La3Ni2B2N3
Band gap: 0 eV

NiCl2
Band gap: 4.7 eV